Values from experiment

| formula | heat capacity [cal/(mol K)], measured |
|---|---|
| La2(SO4)3(H2O)9 (constant value given for the temperature range, 273 to 319 K) | 152 |
| B2O3 (amorphous, 298 K) | 14.6 |
| Sc (hcp, 298 K) | 6.09 |
| CuFeO2 (298 K) | 19.13 |
| Na2CO3 (single constant value for the range, 288 to 371 K) | 28.9 |
| Be (298 K) | 4.26 |
| CaO (298 K) | 10.24 |
| Fe (298 K) | 5.9 |
| ZnSO4(H2O)6 (298 K) | 85.5 |
| S (beta, 298.15 K) | 5.551 |
| MnCO3 (natural, 298 K) | 19.48 |
| FeTe0.9 (β, 298 K) | 11.87 |
| Rb (298 K) | 6.9 |
| Eu | 6.48 |
| Ag (Cp, 293 K) | 6 |
| Be3N2 (298.15 K) | 15.43 |
| C (graphite, 298.15 K) | 2.101 |
| Si3N4 (298 K) | 23.78 |
| FeSi2 (β-lebanite, 298 K) | 15.79 |
| PdO (298 K) | 7.53 |
| CaSO4 (soluble α, 298 K) | 23.95 |
| NH4NO3 (solid, 298 K) | 33.3 |
| MgSO4 (298 K) | 23.06 |
| Ca2SiO4 (β, 298 K) | 30.78 |
| Er (hcp, 298 K) | 6.71 |
| MgCl2(H2O)6 (298 K) | 75.3 |
| Cr2O3 (298 K) | 28.4 |
| CaWO4 (292 to 322 K) | 27.9 |
| BaCl2(H2O)2 (298 K) | 37.1 |
| PbO2 (Pbcn, α (columbite)) | 14.87 |
| FeSi2.33 (α-lebeauite, 298 K) | 17.62 |
| Mg2SiO4 (forsterite, 298 K) | 28.21 |